Experimental results

[measured] CrI3 (P3112): saturation moment per atom = 0.78 μB
[measured] Y3Fe5O12 (garnet): saturation moment per atom = 0.25 μB
[measured] CoFe2O4 (Fd-3m, inverse spinel): saturation moment per atom = 0.51 μB
[measured] HoFe1.2Mn0.8 (Fd-3m, powder, C15 (MgCu2 type), 4.2 K): saturation moment per atom = 2.5 μB
[measured] CePdSb (hexagonal, 4.2 K): saturation moment per atom = 0.4 μB
[measured] Fe4N (fcc): saturation moment per atom = 1.8 μB
[measured] Mn1.51Ti1.49O4 (Fd-3m, spinel): saturation moment per atom = 0.24 μB
[measured] Co (hexagonal, 0 K): saturation moment per atom = 1.7 μB
[measured] NiFe0.5In1.5O4 (slowly cooled from 1400 C): saturation moment per atom = 0.086 μB
[measured] Pr2Co7Fe10 (293 K): saturation moment per atom = 1.8 μB
[measured] Dy (extrapolated to 0 K, 0 K): saturation moment per atom = 10 μB
[measured] Ba3Zn2Fe24O41 (P63/mmc, Z-type hexaferrite): saturation moment per atom = 0.55 μB